Experimental results

[experimental] Li3AlN2 (cubic, experimental): density = 2.33 g/cm³